Laboratory data

Researchers measured Te and found that its work function is 4.95 eV.

When W (thermionic cathode) is measured, the work function is 4.52 eV.